As measured, BN (h-BN, 298 K) is found to have a unit cell of a = 2.5 Å, c = 6.66 Å.
As measured, BaTiO3 (tetragonal) is found to have a unit cell of a = 3.99 Å, c = 4.03 Å.
As measured, Ca4Fe2O6(NO3)2(H2O)9.5 is found to have a unit cell of a = 5.88 Å.
RuSr2EuCu2O8 (P4/mbm, oxygen-deficient) was studied experimentally, and its unit cell equals c = 11.55 Å.
Cd(OH)Cl (CdI2 type) was studied experimentally, and its unit cell equals a = 3.66 Å, c = 10.27 Å.
As measured, LiFe0.565Mn0.435PO4 (triphylite-lithiophilite, olivine type, natural mineral, Fe:Mn ratio approximate) is found to have a unit cell of a = 6.05 Å, b = 10.39 Å, c = 4.72 Å.
CoNi0.89V1.11O4 (Fd-3m, spinel) was studied experimentally, and its unit cell equals a = 8.35 Å.
Li2FeSiO4 (P2_1/n) was studied experimentally, and its unit cell equals c = 8.24 Å.
As measured, GaP (F-43m, sphalerite, 298 K) is found to have a unit cell of a = 5.45 Å.
U (orthorhombic, A20, Amam setting) was studied experimentally, and its unit cell equals a = 4.96 Å, b = 5.88 Å, c = 2.86 Å.
FeWO4 (ferberite) was studied experimentally, and its unit cell equals a = 4.73 Å, b = 5.7 Å, c = 4.95 Å.
As measured, ZnFe2O4 (spinel) is found to have a unit cell of a = 8.44 Å.
As measured, Zn0.8Cd0.2S0.8Se0.2 (P63mc, powder, hexagonal, C6mc, NaCl flux, broad weak lines, 298 K) is found to have a unit cell of a = 3.92 Å, c = 6.42 Å.
As measured, Bi2Pr2Ti3O12 (I4/mmm, Aurivillius, tetragonal) is found to have a unit cell of a = 3.81 Å, c = 32.81 Å.
As measured, Ni0.66Mo6Se8 (triclinic, 300 K) is found to have a unit cell of a = 6.73 Å, b = 6.58 Å, c = 6.75 Å.
As measured, Y3Fe5O12 (Ia-3d, garnet) is found to have a unit cell of a = 12.37 Å.
As measured, NaCoBP2O8(H2O) (monoclinic) is found to have a unit cell of a = 6.55 Å, b = 11.4 Å, c = 9.65 Å.
HfS3 was studied experimentally, and its unit cell equals b = 3.6 Å, c = 8.97 Å.
USb was studied experimentally, and its unit cell equals a = 6.21 Å.
TlGaF4 (orthorhombic) was studied experimentally, and its unit cell equals a = 5.27 Å, b = 5.24 Å, c = 12.71 Å.
RhTe (NiAs type) was studied experimentally, and its unit cell equals a = 3.99 Å, c = 5.66 Å.
CaGe (CaSi type) was studied experimentally, and its unit cell equals a = 4 Å, b = 4.58 Å, c = 10.85 Å.
As measured, Nb0.14Re0.86 (I-43m, α-Mn type (χ phase)) is found to have a unit cell of a = 9.61 Å.
Na2BO2(OH) was studied experimentally, and its unit cell equals a = 8.63 Å, b = 3.51 Å, c = 9.86 Å.